Reported measurements

Experiment gives Gd3Sc2Ga3O12 (Ia-3d, garnet) an elastic constant C12 of 104.9 GPa. Experiments find that (ZrO2)0.8(Y2O3)0.2 (cubic) has an elastic constant C12 of 123 GPa.